Experimental results

When B (heat of sublimation at 298 K, 298 K) is measured, the cohesive energy is 5.73 eV per atom.
When Na (approximate value) is measured, the cohesive energy is 1.1 eV per atom.
When I (atomization enthalpy at 298 K, 298 K) is measured, the cohesive energy is 1.107 eV per atom.
When C (diamond) is measured, the cohesive energy is 7.4 eV per atom.
Researchers measured Pd (heat of vaporisation to atoms) and found that its cohesive energy is 3.9 eV per atom.
Researchers measured Ho (standard sublimation enthalpy) and found that its cohesive energy is 3.05 eV per atom.
Researchers measured Li (Im-3m, bcc) and found that its cohesive energy is 1.7 eV per atom.
When Rb (0 K) is measured, the cohesive energy is 0.852 eV per atom.
Researchers measured RbF (Fm-3m, NaCl structure) and found that its cohesive energy is 3.54 eV per atom.
Researchers measured Na and found that its cohesive energy is 1.2 eV per atom.
When K (heat of sublimation) is measured, the cohesive energy is 0.92019 eV per atom.
Researchers measured Ag (tabulated as surface binding energy, taken equal to cohesive energy) and found that its cohesive energy is 2.95 eV per atom.
Researchers measured Mo (bcc) and found that its cohesive energy is 6.81 eV per atom.
When Ni (sublimation enthalpy at 298 K, 298 K) is measured, the cohesive energy is 4.6 eV per atom.
Researchers measured Pt (sublimation enthalpy at 300 K, 300 K) and found that its cohesive energy is 5.85 eV per atom.
Researchers measured Ni (sublimation energy at 0 K, 0 K) and found that its cohesive energy is 4.26 eV per atom.
When Eu (Im-3m, bcc) is measured, the cohesive energy is 1.86 eV per atom.
When CdF2 is measured, the cohesive energy is 3.32 eV per atom.
When Sn (0 K) is measured, the cohesive energy is 3.13 eV per atom.
When ZnTe is measured, the cohesive energy is 2.4 eV per atom.
When LiF is measured, the cohesive energy is 4.35 eV per atom.
When Cl (solid, at melting point) is measured, the cohesive energy is 1.4 eV per atom.
Researchers measured GaAs and found that its cohesive energy is 3.18 eV per atom.
Researchers measured Ti5O9 (triclinic, 0 K) and found that its cohesive energy is 6.5731 eV per atom.
When Si (Fd-3m, diamond structure) is measured, the cohesive energy is 4.63 eV per atom.
When Cd (heat of sublimation) is measured, the cohesive energy is 1.16 eV per atom.
When Mo (heat of sublimation at 298 K, 298 K) is measured, the cohesive energy is 6.75 eV per atom.
When Cs (sublimation energy at room temperature, 298 K) is measured, the cohesive energy is 0.82 eV per atom.
Researchers measured TlBr and found that its cohesive energy is 2.4 eV per atom.
Researchers measured Mo and found that its cohesive energy is 6.88 eV per atom.
When C (graphite) is measured, the cohesive energy is 7.34 eV per atom.
When TiB2 (hexagonal, atomization energy from thermochemical data at 298 K, 298 K) is measured, the cohesive energy is 6.53 eV per atom.